## Ho6Mn23
Measured results
magnetic order: ferrimagnetic

## Tb3Nd (R-3m)
Measured results
magnetic order: ferromagnetic